Measured properties

composition & method & formation enthalpy [kJ/mol] \\
\hline
K2WBr6 (298 K) & experiment & -1085 \\
SnO2 (298 K) & experiment & -581.17 \\
TaC0.961 (298 K) & experiment & -135.3 \\
(NH4)3PO4 (298 K) & experiment & -1672 \\
Be(OH)2(H2O)0.75 (amorphous) & experiment & -1116.7 \\
AlF3 (298 K) & experiment & -1497 \\
CuO (298 K) & experiment & -157 \\
BiF3 (298.15 K) & experiment & -909.2 \\
Na2O (α, cubic, 298 K) & experiment & -418 \\
BaCrO4 (298 K) & experiment & -1428 \\
LiClO4 (orthorhombic, 298 K) & experiment & -384 \\
SnI4 (Pa-3, 298.15 K) & experiment & -215.3 \\
Pd(OH)2 (298 K) & experiment & -385.3 \\
TiO (alpha) & experiment & -542.66 \\
Ca2Al(PO4)2OH (bearthite, monoclinic) & experiment & -4327.2 \\
PbS (298 K) & experiment & -100 \\